NaAlSi2O6 (at 589 nm, jadeite, single mean value) was studied experimentally, and its refractive index equals 1.7.
As measured, NaF (Fm-3m, at 589 nm, rock salt (B1)) is found to have a refractive index of 1.3.
Cs (at 589 nm) was studied experimentally, and its refractive index equals 0.32.
GaSb (at 10600 nm) was studied experimentally, and its refractive index equals 3.8.
As measured, Rb2Mn(SO4)2(H2O)6 (at 670.8 nm, least principal value, 298 K) is found to have a refractive index of 1.5.
As measured, CsI (film, approximate, infrared near 20 um) is found to have a refractive index of 1.7.
Pb5(AsO4)3Cl (mimetite, least principal value) was studied experimentally, and its refractive index equals 2.1.
As measured, ZnS (at 488 nm, hexagonal, along c) is found to have a refractive index of 2.4.
Al(OH)3 (at 589 nm, gibbsite, middle principal value) was studied experimentally, and its refractive index equals 1.6.
As measured, Na4Ti2(Si4O11)2(H2O)5 (at 589 nm, penkvilksite, middle principal value) is found to have a refractive index of 1.6.
As measured, Mg0.59Fe0.41SiO3 (at 589 nm, orthopyroxene, natural mineral, composition inferred from the index, greatest principal value) is found to have a refractive index of 1.7.
As measured, Rb2Cu(SO4)2(H2O)6 (at 718 nm, least principal value) is found to have a refractive index of 1.5.
Mn3O4 (I41/amd, at 589 nm, hausmannite, least principal value) was studied experimentally, and its refractive index equals 2.1.
As measured, NH4V(SO4)2(H2O)12 (alum, cubic, violet light) is found to have a refractive index of 1.5.
As measured, SiC (at 589 nm, along c) is found to have a refractive index of 2.7.
Cs2Ni(SO4)2(H2O)6 (at 671 nm, greatest principal value) was studied experimentally, and its refractive index equals 1.5.